{"formula": "Al2O3 (ceramic, 99.9% pure, average RMS value at 60 Hz)", "source": "measured", "breakdown field [MV/cm]": 0.091}
{"formula": "GaN (approximate)", "source": "measured", "breakdown field [MV/cm]": 3}
{"formula": "GaN (300 K)", "source": "measured", "breakdown field [MV/cm]": 2.7}
{"formula": "Al2O3 (polycrystal, 99.5% Al2O3, 0.63 cm thick, 298 K)", "source": "measured", "breakdown field [MV/cm]": 0.18}
{"formula": "CdS (maximum reported value, 300 K)", "source": "measured", "breakdown field [MV/cm]": 1.8}
{"formula": "Si3N4 (amorphous, film, vapor-phase or sputtered film)", "source": "measured", "breakdown field [MV/cm]": 10}
{"formula": "CaF2 (optical-frequency field, bulk, uncertain up to 50%)", "source": "measured", "breakdown field [MV/cm]": 14.4}
{"formula": "MgO (film, at 5 mA/cm2, low-temperature MBE film on n-GaN)", "source": "measured", "breakdown field [MV/cm]": 1}
{"formula": "C (Fd-3m, diamond, natural diamond)", "source": "measured", "breakdown field [MV/cm]": 3.5}
{"formula": "Si (undoped, 298 K)", "source": "measured", "breakdown field [MV/cm]": 0.3}
{"formula": "Ta2O5 (298 K)", "source": "measured", "breakdown field [MV/cm]": 1}
{"formula": "Al2O3 (R-3c, ceramic, corundum, sintered corundum, 293 K)", "source": "measured", "breakdown field [MV/cm]": 0.15}
{"formula": "Al2O3 (film, 14 nm MOCVD film on GaN, O2 pre-treated, not annealed)", "source": "measured", "breakdown field [MV/cm]": 3.1}
{"formula": "AlN (ceramic, commercial sintered ceramic)", "source": "measured", "breakdown field [MV/cm]": 0.15}
{"formula": "Si (doping 1e14 cm-3)", "source": "measured", "breakdown field [MV/cm]": 0.2}
{"formula": "SiO2 (amorphous, fused quartz, approximate)", "source": "measured", "breakdown field [MV/cm]": 0.3}
{"formula": "HfO2", "source": "measured", "breakdown field [MV/cm]": 5}
{"formula": "SiO2 (amorphous, film, LPCVD from SiH4 + O2 at 450 C, contains H)", "source": "measured", "breakdown field [MV/cm]": 8}
{"formula": "TiO2 (P42/mnm, rutile)", "source": "measured", "breakdown field [MV/cm]": 0.1}
{"formula": "InP0.82S4.0 (film, typical value, layer grown by thermal sulfurization of InP at 270-280 C)", "source": "measured", "breakdown field [MV/cm]": 7}
{"formula": "PbTiO3 (film, sputtered, propagating breakdown)", "source": "measured", "breakdown field [MV/cm]": 0.5}
{"formula": "Ge3N4 (film, crystalline, thermal nitridation of GeO2)", "source": "measured", "breakdown field [MV/cm]": 1.4}
{"formula": "KAl2(AlSi3O10)(OH)2 (muscovite, dc, thicker of two samples, 293 K)", "source": "measured", "breakdown field [MV/cm]": 9.7}
{"formula": "SiO2 (amorphous, film, electron-beam-assisted CVD, 250 °C substrate, 142 nm thick)", "source": "measured", "breakdown field [MV/cm]": 3.3}
{"formula": "Si3N4 (amorphous, film, atmospheric-pressure CVD at 900 C)", "source": "measured", "breakdown field [MV/cm]": 10}
{"formula": "Si (1e+17 carriers per cm³, 298 K)", "source": "measured", "breakdown field [MV/cm]": 0.6}
{"formula": "SiO2 (amorphous, fused silica, opaque fused silica ware, may contain bubbles)", "source": "measured", "breakdown field [MV/cm]": 0.25}
{"formula": "SiO2 (amorphous, film, thermal oxide grown at 1100 C)", "source": "measured", "breakdown field [MV/cm]": 10}
{"formula": "Al2O3 (0.63 cm thick)", "source": "measured", "breakdown field [MV/cm]": 0.18}
{"formula": "SiO2 (amorphous, film, rapid thermal oxide without nitridation, 30-100 A thick, poly-Si gate)", "source": "measured", "breakdown field [MV/cm]": 14.9}
{"formula": "Al2O3 (ceramic, 99.9% pure)", "source": "measured", "breakdown field [MV/cm]": 0.134}
{"formula": "Al2O3 (298 K)", "source": "measured", "breakdown field [MV/cm]": 0.13}